compound, source, electron mobility [cm²/(V s)]
"SiC (R3m, 4.8e+17 carriers per cm³, 15R, n-type)", lab-measured, 254
"SiC (P63mc, 1e+16 carriers per cm³, 6H, n-type, donor doping 1e16 cm-3, along c, 300 K)", lab-measured, 60
"Al0.422Ga0.056In0.521As (film, undoped n-type, lattice-matched to InP, 298 K)", lab-measured, 880
"AgBr (photoelectrons, 298 K)", lab-measured, 80
"Ga0.47In0.53As (film, 2e+14 carriers per cm³, nominally undoped n-type MOCVD epilayer on InP, nearly lattice-matched, Hall, 300 K)", lab-measured, 12000
"SiC (P63mc, 3.7e+17 carriers per cm³, 6H, n-type, sublimation grown, Hall, 293 K)", lab-measured, 200
"SnO2 (film, 4.8e+19 carriers per cm³, sputtered in 3% O2/Ar, Hall)", lab-measured, 10.5
"SrSnO3 (film, Sb-doped, pulsed laser deposited)", lab-measured, 0.329